{"formula": "NaCl (rock salt, e line, F' and C' lines, 293 K)", "source": "measured", "Abbe number": 42.5}